composition & method & superconducting temperature [K] \\
\hline
YBa2Cu3O7 (film, 500 A film on LaAlO3) & experiment & 91 \\
(Mo0.6Ru0.4)82B18 (amorphous, metallic glass, before irradiation) & experiment & 6 \\
RuSr2EuCu2O8 (polycrystal, onset, at resistivity maximum) & experiment & 34 \\
Bi1.64Pb0.36Sr2CaCu2O8 (polycrystal, Bi-2212, onset; zero resistivity only below 72 K) & experiment & 102 \\
TaRhP (Pnma, C37 (Co2Si type)) & experiment & 4.4 \\
SrPd2Sb2 (P4/nmm, polycrystal, CaBe2Ge2 type, low-Tc superconducting phase of the CaBe2Ge2-type polymorph) & experiment & 1.2 \\
YBa2Cu3O6.5 (film, underdoped, 300 nm thick film on MgO) & experiment & 50 \\
Bi1.6Pb0.4Sr1.8Ba0.2Ca2Cu2.2Ni0.8O10.191 (ceramic, pellet pressed at 0.3 GPa before sintering, measured at ambient pressure) & experiment & 110 \\
SmBa2Cu3O7 (approximate, slightly oxygen-deficient) & experiment & 92 \\
Tb1.2Mo6S8 (upper end (onset) of transition range, zero pressure) & experiment & 1.4 \\
Ti0.962V0.038 (α) & experiment & 1.9 \\
YBa2Cu2.8Co0.2O7 (onset; nominal O7) & experiment & 68 \\